Experimental results

[experimental] MnCrF5: Néel temperature = 6 K
[experimental] Tb0.91Y0.09Sb: Néel temperature = 13.4 K
[experimental] Tm (onset of sinusoidal c-axis order): Néel temperature = 53 K
[experimental] CoCO3: Néel temperature = 17.5 K
[experimental] Cr0.979Co0.021: Néel temperature = 300 K
[experimental] Gd2BaZnO5 (Pnma, powder): Néel temperature = 2.3 K
[experimental] Co0.4Mn0.4Fe0.2: Néel temperature = 345 K
[experimental] CrSBr (bulk, zero field): Néel temperature = 132 K
[experimental] La0.5Ca0.5MnO3 (approximate, transition from ferromagnetic phase): Néel temperature = 150 K
[experimental] AgF2 (Pbca, orthorhombic): Néel temperature = 163 K
[experimental] EuSe (fcc): Néel temperature = 4.6 K
[experimental] MnCl2(H2O)4 (approximate, zero field): Néel temperature = 1.73 K
[experimental] NaMnF3: Néel temperature = 66.2 K
[experimental] CoUO4 (orthorhombic): Néel temperature = 12 K
[experimental] Mn (I-43m, α, approximate): Néel temperature = 100 K
[experimental] YBa2Cu3O6.18 (P4/mmm): Néel temperature = 368 K